Experimental results

MoNCl3 (powder) by measurement -> unit cell a = 9.14 Å, b = 7.67 Å, c = 8.15 Å
Cu2FeGeSe4 (I-42m, stannite, 300 K) by measurement -> unit cell a = 5.59 Å, c = 11.072 Å
CaZrO3 (perovskite) by measurement -> unit cell a = 4.02 Å
ErOBr by measurement -> unit cell a = 3.821 Å, c = 8.264 Å
Pb5(PO4)3Cl (pyromorphite) by measurement -> unit cell a = 9.97 Å, c = 7.32 Å
NaCa2Mg4Al3Si6O22(OH)2 (pargasite, 298 K) by measurement -> unit cell a = 9.87 Å, b = 18.01 Å, c = 5.3 Å
YFe11TiN0.8 (I4/mmm, ThMn12 type) by measurement -> unit cell c = 4.8 Å
Ni (Fm-3m, fcc) by measurement -> unit cell a = 3.517 Å
MnO2 (P42/mnm, pyrolusite) by measurement -> unit cell a = 4.4 Å, c = 2.87 Å
ReO2 (monoclinic, MoO2 type) by measurement -> unit cell a = 5.562 Å, b = 4.848 Å, c = 5.561 Å
Na3K6Ti2Si8Al2O26Cl3 (altisite) by measurement -> unit cell a = 10.36 Å, b = 16.31 Å, c = 9.13 Å
TmFeO3 by measurement -> unit cell a = 5.249 Å, b = 5.572 Å, c = 7.582 Å
Te(OH)6(K3P3O9)(H2O)2 by measurement -> unit cell a = 15.61 Å, b = 7.456 Å, c = 14.84 Å
ThTa4O12 (cubic, perovskite-related) by measurement -> unit cell a = 7.81 Å
Ir4Ge5 (tetragonal) by measurement -> unit cell a = 5.64 Å, c = 18.24 Å
TiBe1.94O0.06 by measurement -> unit cell a = 6.454 Å
Ca9Al(PO4)7 (trigonal) by measurement -> unit cell a = 10.314 Å
NdFe10Mo2 (I4/mmm, ThMn12 type) by measurement -> unit cell a = 8.611 Å, c = 4.802 Å
AlN (hexagonal) by measurement -> unit cell a = 3.1 Å, c = 4.965 Å
Er13Zn58 (P63mc, Gd13Zn58 type) by measurement -> unit cell a = 14.2 Å, c = 13.98 Å
Li0.4CoO2 (R-3m, R-3m, hexagonal cell) by measurement -> unit cell a = 2.825 Å
Cu4O3 (paramelaconite, tetragonal) by measurement -> unit cell a = 5.84 Å, c = 9.93 Å
KBF4 (orthorhombic) by measurement -> unit cell a = 8.664 Å, b = 5.48 Å, c = 7.028 Å
Mg0.6Fe2.4O4 (Fd-3m, spinel) by measurement -> unit cell a = 8.37 Å